Values from experiment

compound	hole mobility (experimental) [cm²/(V s)]
Bi2Se3	40
PbSe (Fm-3m, NaCl type)	930
Si (low field, 298 K)	480
Bi2Te3 (listed as (light) hole mobility, 298 K)	515
BiCuSeO (polycrystal, 6.2e+18 carriers per cm³, Hall, 298 K)	4.1
InP (F-43m, zincblende, 300 K)	160
Ru2Si3 (1e+18 carriers per cm³, p-type, Hall, 298 K)	2.3
CuInSe2 (2e+16 carriers per cm³, p-type, Cu:In:Se = 22.79:27.22:49.99)	50
Ge (typical value, low doping, 300 K)	1900
Cu2ZnSnS4 (film, 3.9e+16 carriers per cm³, p-type polycrystalline film, Hall, 298 K)	30
InP (purest material available, drift, 300 K)	150
CdTe (guide value for pure material, 298 K)	100
Si (2e+18 carriers per cm³, p-type, B-doped)	110
CdTe (film, 2.8e+18 carriers per cm³, p-type, Sb-doped epitaxial layer, Hall, 300 K)	81
I (perpendicular to the ac plane, photogenerated holes, along b, drift)	0.7
InAs (F-43m, zincblende, 290 K)	240
GaN (film, 4.1e+17 carriers per cm³, p-type, periodically Mg delta-doped, on silicon)	12
GaAs (bulk)	400
ZnSe (6.4e+12 carriers per cm³, p-type, Li-doped, as-grown from Se solvent, Hall)	78
AlSb (F-43m, 1e+17 carriers per cm³, zincblende, 77 K)	1800
La0.8Mg0.2CuOSe (P4/nmm, film, 1.7e+21 carriers per cm³, epitaxial, 40 nm thick, degenerate p-type, 298 K)	3.5
ZnSnP2 (I-42d, chalcopyrite)	55
GaAs (film, 2.4e+18 carriers per cm³, p-type, MLE grown at 500 C, 257.3 and 514.5 nm laser irradiation, Hall)	110
C (Fd-3m, film, 1e+15 carriers per cm³, diamond, B-doped 4e18 cm-3, epilayer with structural defects)	550